Reported measurements

## SrFe11.8O19 (P63/mmc, M-type hexaferrite)
Experimental results
saturation magnetisation: 0.417 T

## Y1.03Gd1.29Yb0.68Fe4.3Al0.7O12 (film, garnet)
Experimental results
saturation magnetisation: 0.0175 T

## Fe0.51Co0.49
Experimental results
saturation magnetisation: 2.45 T

## Co85.6Nb5.2Zr9.2 (amorphous, film, 200 nm thick film)
Experimental results
saturation magnetisation: 1.25 T

## Fe0.942Si0.058 (grain-oriented)
Experimental results
saturation magnetisation: 2.01 T

## Ni (fcc)
Experimental results
saturation magnetisation: 0.641 T

## Li0.5Fe2.5O4 (spinel)
Experimental results
saturation magnetisation: 0.385 T

## Fe86B7C7 (amorphous)
Experimental results
saturation magnetisation: 1.78 T

## Ba3Co1.5Fe24.5O41 (Z-type hexagonal ferrite, 431 K)
Experimental results
saturation magnetisation: 0.276 T

## Fe
Experimental results
saturation magnetisation: 2.19 T

## NdFe11TiN0.8 (I4/mmm, ThMn12 type, 298 K)
Experimental results
saturation magnetisation: 1.37 T

## Fe40Ni40B20 (amorphous)
Experimental results
saturation magnetisation: 0.999 T